{"formula": "LaCO3F (bastnäsite, third-order Birch-Murnaghan fit to 11.3 GPa, 298 K)", "source": "lab-measured", "pressure derivative of the bulk modulus": 5.58}
{"formula": "Mg", "source": "lab-measured", "pressure derivative of the bulk modulus": 4.8}
{"formula": "Mo (Rydberg-Vinet fit, updated ruby pressure scale, 300 K)", "source": "lab-measured", "pressure derivative of the bulk modulus": 3.87}
{"formula": "Mg2SiO4 (Pnma, forsterite)", "source": "lab-measured", "pressure derivative of the bulk modulus": 4.4}
{"formula": "Zn (Rydberg-Vinet fit, updated ruby pressure scale, 300 K)", "source": "lab-measured", "pressure derivative of the bulk modulus": 5.705}
{"formula": "NaI (Fm-3m, NaCl structure, isothermal, dB_T/dP, 298 K)", "source": "lab-measured", "pressure derivative of the bulk modulus": 5.58}
{"formula": "Mg (P63/mmc, hcp, 300 K)", "source": "lab-measured", "pressure derivative of the bulk modulus": 4.05}
{"formula": "SiO2 (α-quartz, 298 K)", "source": "lab-measured", "pressure derivative of the bulk modulus": 6.4}
{"formula": "PbS", "source": "lab-measured", "pressure derivative of the bulk modulus": 6.3}
{"formula": "Fe5Si3 (P63/mcm, hexagonal P6_3/mcm, third-order Birch-Murnaghan fit, V0 fixed, 298 K)", "source": "lab-measured", "pressure derivative of the bulk modulus": 3.6}
{"formula": "AgBr (Fm-3m, rock salt, isothermal modulus, 298 K)", "source": "lab-measured", "pressure derivative of the bulk modulus": 7.12}
{"formula": "Au (isothermal, reduced from shock-wave data, 300 K)", "source": "lab-measured", "pressure derivative of the bulk modulus": 5.79}